Measurements on Nb0.1Ni0.9 (polycrystal, for Ni, 1303 to 1503 K) yield an activation energy of diffusion of 280.9 kJ/mol. By experiment, one obtains for Ti (beta, second of two exponential terms, for Nb, 1273 to 1923 K) an activation energy of diffusion of 306 kJ/mol. By experiment, one obtains for Fe (γ, approximate value, for N) an activation energy of diffusion of 144 kJ/mol. By experiment, one obtains for Fe0.982V0.018 (polycrystal, for Fe, 1173 to 1773 K) an activation energy of diffusion of 237 kJ/mol. Measurements on Zr (polycrystal, α, very low N content, for N, 773 to 973 K) yield an activation energy of diffusion of 241.4 kJ/mol. Measurements on Cr (bcc, for Cr, 1073 to 1446 K) yield an activation energy of diffusion of 441.9 kJ/mol. Measurements on C (graphite, for C) yield an activation energy of diffusion of 681 kJ/mol. Measurements on Ni (for N, 423 to 773 K) yield an activation energy of diffusion of 95.6 kJ/mol.